Laboratory data

formula & method & unit cell \\
\hline
AcOCl (tetragonal) & experiment & a = 4.24 Å, c = 7.08 Å \\
AuBe5 (F-43m, face-centred cubic) & experiment & a = 6.685 Å \\
BeKPO4 (high-temperature form, NH4LiSO4-type framework) & experiment & a = 8.506 Å, b = 4.937 Å, c = 8.344 Å \\
Ti0.99N0.01 (P63/mmc, α, 1 at.% N in solid solution) & experiment & a = 2.951 Å, c = 4.69 Å \\
AuCu3 (Pm-3m, auricupride, synthetic) & experiment & a = 3.753 Å \\
Cd(OH)2 (P-3m1, CdI2 type) & experiment & a = 3.49 Å, c = 4.68 Å \\
Rb2O2 & experiment & a = 4.201 Å, b = 7.075 Å, c = 5.983 Å \\
La2GeS5 (monoclinic) & experiment & c = 12.72 Å \\
Ni2Al3 (P-3m1, hexagonal) & experiment & a = 4.036 Å, c = 4.901 Å \\
Ge (Fd-3m, diamond type, 298 K) & experiment & a = 5.659 Å \\
LuAlO3 (orthorhombic, metastable phase) & experiment & a = 5.101 Å, b = 5.332 Å, c = 7.3 Å \\
K4Na12Si28Zn8O72(H2O)18 (powder, RUB-17 (RSN type)) & experiment & a = 7.238 Å, b = 40.56 Å, c = 7.308 Å \\